Experiments find that Ba3Zn2Fe24O41 (Z-type) has a saturation moment per atom of 0.55 μB.

Experiment gives Fe (film, bct, 0.8 nm film on MgO(001), Au capped, 298 K) a saturation moment per atom of 2 μB.

Experiment gives Ni0.9789W0.0211 (extrapolated to 0 K, 0 K) a saturation moment per atom of 0.49 μB.

Experiments find that RuMnGa (F-43m, C1_b half-Heusler) has a saturation moment per atom of 0.1 μB.

Experiments find that Ho has a saturation moment per atom of 10 μB.

Experiment gives CoS2 (pyrite) a saturation moment per atom of 0.28 μB.

Experiment gives UGe2 (spontaneous moment per U atom, along a) a saturation moment per atom of 0.47 μB.

Experiments find that BaNi0.5Zn0.5Fe17O27 (W-type hexaferrite, 0 K) has a saturation moment per atom of 0.64 μB.

Experiments find that Cr0.05Ni0.7Fe2.25O4 (from saturation magnetisation at 10 K, 10 K) has a saturation moment per atom of 0.38 μB.

Experiment gives Tb3Fe5O12 (garnet, spontaneous magnetisation at T, ferrimagnet, along [111], 283 K) a saturation moment per atom of 0.02 μB.

Experiments find that Co2MnAl (Fm-3m, full Heusler) has a saturation moment per atom of 1 μB.

Experiments find that Fe23.35O32 (cubic, cation-deficient magnetite, Fe2+/Fe3+ ratio 0.352) has a saturation moment per atom of 0.55 μB.

Experiment gives Fe7Se8 (ordered NiAs type) a saturation moment per atom of 0.093 μB.

Experiment gives NdIr2 (Fd-3m, MgCu2 type, 0 K) a saturation moment per atom of 0.53 μB.

Experiment gives Ba5Zn2Ti3Fe12O31 (18H hexaferrite) a saturation moment per atom of 0.27 μB.

Experiments find that MnPt3 (Pm-3m, Cu3Au type, 77 K) has a saturation moment per atom of 1 μB.

Experiments find that Mn1.5FeTi0.5O4 has a saturation moment per atom of 0.24 μB.

Experiment gives Fe3O4 (magnetite, saturation moment per formula unit, 0 K) a saturation moment per atom of 0.59 μB.

Experiments find that Pr2Co11Fe6 (77 K) has a saturation moment per atom of 1.9 μB.

Experiments find that La0.65Eu0.05Ba0.3MnO3 (R-3c, polycrystal, rhombohedral) has a saturation moment per atom of 0.77 μB.

Experiments find that MnP (orthorhombic, per Mn atom, at 0 K) has a saturation moment per atom of 1.2 μB.

Experiment gives Pr2Fe4Co10BH3.7 (powder, extrapolated to 1/H = 0, 295 K) a saturation moment per atom of 1.2 μB.

Experiment gives NdNi1.20Al0.80 (P-62m, Fe2P type) a saturation moment per atom of 0.55 μB.

Experiment gives Zn0.2Fe2.8O4 a saturation moment per atom of 0.74 μB.